Laboratory data

Ca12Al14O32 (C12A7:e- electride, intrinsic value, approximate) | lab-measured | work function 2.4 eV
U (Im-3m, γ) | lab-measured | work function 3.53 eV
U | lab-measured | work function 3.62 eV
Ca12Al14O32 (electride C12A7:e-) | lab-measured | work function 2.4 eV
Sn (polycrystal, less well substantiated) | lab-measured | work function 4.42 eV
CeB6 (effective, with Richardson constant 3.6 A/cm2/K2) | lab-measured | work function 2.59 eV
LaB6 (approximate value) | lab-measured | work function 2.6 eV
Sn (average over several experimental determinations) | lab-measured | work function 4.38 eV
W ((15 15 2) face, stepped vicinal surface, 2300 K) | lab-measured | work function 5.05 eV
W ((110) face) | lab-measured | work function 5.3 eV
Re (P63/mmc, hexagonal close packed) | lab-measured | work function 4.66 eV
Cr (clean metal electrode) | lab-measured | work function 4.5 eV
Pd (mean of literature values, surface cleanliness less certain) | lab-measured | work function 4.98 eV
CaB6 (apparent (Richardson) work function) | lab-measured | work function 2.86 eV
Th (Richardson work function from emission slope) | lab-measured | work function 3.35 eV
Ni (ferromagnetic, below 350 C) | lab-measured | work function 5.05 eV